compound	thermal conductivity (experimental) [W/(m K)]
TiN0.79 (ceramic, 88-90% dense, 500 K)	25
Pt	73.2
Cu (pure, 373 K)	367
Cr3C2 (ceramic, orthorhombic)	19
BeO (crucible material)	170
C (pyrolytic graphite, along c, 173 K)	10.8
Mg3Si2O5(OH)4 (chrysotile)	5.3
Cu (electrolytic, 83 K)	544